In the laboratory, Fe10S11 (pyrrhotite 11H) shows a unit cell of c = 63.22 Å.